The bandgap is 1.82 eV for ZnIn2Se4 and 1.25 eV for InSe.